| compound | core-level binding energy [eV], lab-measured |
|---|---|
| SnS2 (S 2p3/2, for S) | 161.45 |